Experimental results

Q: What solid solubility has been measured for Si (extrinsic n-type, doped 1e20 cm-3 P, for Fe, 973 K)?
A: 5e+14 per cm³.

Task: give the experimental result for Si (maximum, for Co, 1598 K).
Answer: solid solubility 2e+16 per cm³

Q: What solid solubility has been measured for GaP (maximum, at melting temperature of GaP, for Cr)?
A: 1e+18 per cm³.

Task: give the experimental result for Ge (for Li, 1073 K).
Answer: solid solubility 7e+18 per cm³

Task: give the experimental result for SiC (solubility limit, for Al).
Answer: solid solubility 2e+21 per cm³

Task: give the experimental result for Si (maximum, for Cu).
Answer: solid solubility 1.4e+18 per cm³

Q: What solid solubility has been measured for Si (maximum, for B, 1523 K)?
A: 5e+20 per cm³.

Task: give the experimental result for Ge (maximum, for Sb, 1073 K).
Answer: solid solubility 1.1e+19 per cm³